{"formula": "Co", "source": "experimental", "density [g/cm³]": 8.739}